In the laboratory, Al6Si2O13 (mullite, 298 K) shows a formation enthalpy of -6819.2 kJ/mol.
According to lab measurements, Na2Se2O7 (298.15 K) has a formation enthalpy of -1322 kJ/mol.
According to lab measurements, Fe0.95O (wustite, 298 K) has a formation enthalpy of -266.27 kJ/mol.
According to lab measurements, V2O5 (298.15 K) has a formation enthalpy of -1550.6 kJ/mol.
According to lab measurements, Na3UO4 (298.15 K) has a formation enthalpy of -2024 kJ/mol.
In the laboratory, Ba(OH)2(H2O)8 (298 K) shows a formation enthalpy of -3328.4 kJ/mol.
In the laboratory, Co0.90Se (re-assessment of experimental data, 298.15 K) shows a formation enthalpy of -58.8 kJ/mol.
According to lab measurements, SiP (relative to white phosphorus, 298 K) has a formation enthalpy of -62 kJ/mol.